Values from experiment

formula	formation enthalpy (lab-measured) [kJ/mol]
BaCl2 (298.15 K)	-856.6
FeS (298 K)	-95.39